Experiment gives ThSiO4 (P21/c, huttonite (monazite group), natural mineral) a density of 7.1 g/cm³.
Experiment gives CaMg4(AsO3)2F4 (nanlingite) a density of 3.93 g/cm³.
Experiment gives RbCoO2 (Pbca, powder, orthorhombic, directly measured, not X-ray density) a density of 4.46 g/cm³.
Experiments find that U (approximate) has a density of 19 g/cm³.
Experiments find that NH4Al(SO4)2(H2O)12 (alum) has a density of 1.631 g/cm³.
Experiment gives KHCO3 (kalicinite, monoclinic, specific gravity of mineral) a density of 2.17 g/cm³.
Experiment gives CaCo0.5Os0.5O3 (perovskite, from unit-cell volume) a density of 5.997 g/cm³.
Experiments find that MnMoO4 has a density of 4.05 g/cm³.
Experiment gives Ca(Cr0.5Re0.5)O3 (perovskite-type) a density of 6.095 g/cm³.
Experiment gives Ba(Fe0.5Mo0.5)O3 (perovskite-type) a density of 6.576 g/cm³.
Experiments find that CdSO4(H2O)7 has a density of 2.48 g/cm³.
Experiment gives In2Te3 (F-43m, α, zincblende type) a density of 5.75 g/cm³.
Experiments find that UO2(OH)2 (powder, ε, monoclinic, X-ray density) has a density of 5.56 g/cm³.
Experiments find that Mo2B has a density of 9.31 g/cm³.
Experiments find that MgB2O4(H2O)3 (pinnoite) has a density of 2.292 g/cm³.
Experiments find that NaMn2Si3O8(OH) (serandite) has a density of 3.32 g/cm³.